## Fe (at 550 nm)
Experimental results
refractive index: 2.59

## (NH4)2Fe(SO4)2(H2O)6 (P21/c, at 589 nm, mohrite, middle principal value)
Experimental results
refractive index: 1.492